CsBrO3 (at 589 nm, hexagonal, in the basal plane) was studied experimentally, and its refractive index equals 1.608.

As measured, TlCl (at 4300 nm) is found to have a refractive index of 2.2.

As measured, LiF (at 200 nm, relative to air, 293 K) is found to have a refractive index of 1.4403.

As measured, UO4(H2O)2 (at 589 nm, least principal value) is found to have a refractive index of 1.58.

As measured, Cu3(CO3)2(OH)2 (at 589 nm, least principal value) is found to have a refractive index of 1.73.

As measured, Al2O3 (film, at 1600 nm) is found to have a refractive index of 1.56.

As measured, Na8(AlSiO4)6Cl2 (P-43n, at 589 nm, sodalite) is found to have a refractive index of 1.483.

Na2B4O7(H2O)10 (at 589 nm, borax) was studied experimentally, and its refractive index equals 1.47.